Another example is K₂Fe₄O₇, with a bandgap of 1.44 eV.

CaCuO₂'s bandgap is 1.5 eV.

The valence and conduction bands of indium trihydroxide are separated by 5.15 eV.

E_g(Pb₂Ge(SeO₃)₄) = 4.1 eV.

Another example is U₃F₁₂(H₂O), with a bandgap of 3.8 eV.

The valence and conduction bands of thorium(IV) oxide are separated by around 5.75 eV.